Nb0.1V0.9 was studied experimentally, and its superconducting temperature equals 4.25 K.

As measured, DyNi2B2C is found to have a superconducting temperature of 6.5 K.

TlSr2Ca2Cu3O9 (Tl-1223, oxygen-deficient, O9-delta) was studied experimentally, and its superconducting temperature equals 106 K.

As measured, Al (fcc) is found to have a superconducting temperature of 1.187 K.

(Pb0.5Cu0.5)(Sr0.875Eu0.125)2(Eu0.75Ce0.25)2Cu2O9 (ceramic, 1222, approximate, O2-annealed, nominal composition) was studied experimentally, and its superconducting temperature equals 25 K.

Al5Nb34V5Zr21Ti35 (Im-3m, polycrystal, bcc, arc-melted, nominal composition) was studied experimentally, and its superconducting temperature equals 6.47 K.

B4Rh4Sm (P42/nmc, tP18 (B4CeCo4 type)) was studied experimentally, and its superconducting temperature equals 2.7 K.

As measured, YBa2Cu3O7 is found to have a superconducting temperature of 93 K.

As measured, Nb0.75Zr0.25 (Im-3m, bcc solid solution) is found to have a superconducting temperature of 10.8 K.

As measured, Bi1.6Pb0.3W0.1Sr2Ca2Cu3O10 (ceramic, 2223, nominal cation composition, oxygen content not determined) is found to have a superconducting temperature of 109 K.

Ga was studied experimentally, and its superconducting temperature equals 1.07 K.

YbBa2Cu3O7 (film, grown from Ag-containing melt, Ag not incorporated) was studied experimentally, and its superconducting temperature equals 90 K.

Ca5C60 (simple cubic) was studied experimentally, and its superconducting temperature equals 8.4 K.

As measured, PtSi is found to have a superconducting temperature of 0.88 K.

HgBa2Ca2Cu3O8 (Hg-1223, ambient pressure, unspecified oxygen excess) was studied experimentally, and its superconducting temperature equals 135 K.

BiIn2 (hexagonal (disordered)) was studied experimentally, and its superconducting temperature equals 5.6 K.

As measured, La1.9Sr0.1CuO4 is found to have a superconducting temperature of 33 K.

U0.9645Th0.0355Be13 (zero field) was studied experimentally, and its superconducting temperature equals 0.598 K.

As measured, LaRh5 is found to have a superconducting temperature of 1.62 K.

As measured, Pt3Y7 (D10_2) is found to have a superconducting temperature of 0.82 K.

N0.91Nb0.99Ta0.01 was studied experimentally, and its superconducting temperature equals 15.62 K.

As measured, K0.3Fe2Se2 (ammonia removed at 200 C) is found to have a superconducting temperature of 44 K.

SrPd2Sb2 (P4/nmm, polycrystal, CaBe2Ge2 type, low-Tc superconducting phase of the CaBe2Ge2-type polymorph) was studied experimentally, and its superconducting temperature equals 1.2 K.

As measured, Mo3P (I-4, D0_e) is found to have a superconducting temperature of 5.31 K.

As measured, La1.85Sr0.15Cu0.98Ni0.02O4 (zero resistance, oxygen content 4-y) is found to have a superconducting temperature of 20 K.

HgBa2Ca2Cu3O8 (film, Hg-1223, onset, approximate, film on (100) SrTiO3) was studied experimentally, and its superconducting temperature equals 131 K.

As measured, Ba2Ca3Cu4CO3O8 (film, zero resistance, PLD film on LaAlO3) is found to have a superconducting temperature of 58 K.

AuNb3 (Pm-3n, A15) was studied experimentally, and its superconducting temperature equals 11.5 K.

UBe13 (Fm-3c, NaZn13 type, lower-Tc variant, set by processing) was studied experimentally, and its superconducting temperature equals 0.75 K.

As measured, Tl2Ba2Ca2Cu3O10 (Tl-2223, onset, approximately stoichiometric crystals from Tl-O and Cu-O-rich flux) is found to have a superconducting temperature of 113 K.

LaMo6S8 (Chevrel, approximate) was studied experimentally, and its superconducting temperature equals 6.5 K.

As measured, YBa2Cu3O7 (ceramic, oxygen content 7-δ, δ unspecified; 80% dense) is found to have a superconducting temperature of 91.5 K.